composition & method & formation enthalpy [kcal/mol] \\
\hline
KBF4 (298 K) & experiment & -452 \\
LiIO3 (298 K) & experiment & -122 \\